Experimental results

ZnI2 (298 K) | measured | standard entropy 158.9 J/(mol K)
Ta2O5 (orthorhombic, 298 K) | measured | standard entropy 143 J/(mol K)
MgS (niningerite, 298.15 K) | measured | standard entropy 50.3 J/(mol K)
WCl6 (298 K) | measured | standard entropy 238 J/(mol K)
Ag2SeO3 (298.15 K) | measured | standard entropy 216.8 J/(mol K)
Na (bcc, 298 K) | measured | standard entropy 51.455 J/(mol K)
Li (298 K) | measured | standard entropy 28.4 J/(mol K)
PbO (yellow, 298 K) | measured | standard entropy 68.75 J/(mol K)
U3Si (298 K) | measured | standard entropy 167.4 J/(mol K)
Al2O3(H2O)3 (298 K) | measured | standard entropy 136.9 J/(mol K)
KCN (298 K) | measured | standard entropy 127.8 J/(mol K)
MgCl2(H2O)6 (C2/m, bischofite, 298 K) | measured | standard entropy 366 J/(mol K)
UO3 (298 K) | measured | standard entropy 96.1 J/(mol K)
NH4Cr(SO4)2(H2O)12 (298 K) | measured | standard entropy 715 J/(mol K)
Li2S (298 K) | measured | standard entropy 60.7 J/(mol K)
Au2P3 (monoclinic, 298 K) | measured | standard entropy 150.6 J/(mol K)
ZrCl4 (monoclinic) | measured | standard entropy 186 J/(mol K)
As2S3 (298.15 K) | measured | standard entropy 164.05 J/(mol K)
GaSb (298 K) | measured | standard entropy 77.4 J/(mol K)
HgO (yellow, 298 K) | measured | standard entropy 73.22 J/(mol K)
KFeO2 (298 K) | measured | standard entropy 87.9 J/(mol K)
Mn2O3 (Sc2O3 type, 298 K) | measured | standard entropy 110 J/(mol K)
Na (298 K) | measured | standard entropy 51.29 J/(mol K)
Sn (Fd-3m, α (grey), 298 K) | measured | standard entropy 44.14 J/(mol K)